- Al: plasma energy (measured) 15 eV
- Au (film, 120 nm film on Si): plasma energy (measured) 8 eV
- Cu (Drude fit with constant interband permittivity): plasma energy (measured) 8.7 eV
- Al (film, thick opaque film, intraband, 298 K): plasma energy (measured) 12 eV